Reported measurements

Measurements on ZnTe (at 690 nm, cubic, -43m, r41, unclamped) yield a Pockels coefficient of 3.95 pm/V.